Reported measurements

| formula | effective paramagnetic moment [μB], experimental |
|---|---|
| Pt0.999Mn0.001 (dilute spin glass alloy, Curie-Weiss fit above freezing temperature, for Mn) | 6.44 |
| K3FeF6 (for Fe) | 6 |
| CaRuO3 (Pnma, polycrystal, orthorhombic perovskite, for Ru) | 3 |
| MnSe (Fm-3m, NaCl(B1) type, for Mn) | 5.6 |
| Dy2S3 (α, for Dy) | 10.8 |
| KFe(SO4)2(H2O)12 (for Fe, 80 K) | 5.89 |
| CoI2 (high spin, for Co) | 5.03 |
| HgCo(SCN)4 (for Co) | 4.4 |
| CoRh2S4 (Fd-3m, spinel, Curie-Weiss range 450-800 K, for Co) | 4.3 |
| (N2H5)2Cr(SO4)2(H2O) (for Cr, 300 K) | 4.89 |
| Au0.981Co0.019 (for Co) | 4.59 |
| YBa2Cu3O7 (approximate, above Tc, same for oxygen deficiency 0 to 0.6, for Cu) | 0.3 |